The band gap of YRu4P12 is 0 eV, as it is metallic. The band gap of CeRuSiH is 0 eV, as it is metallic.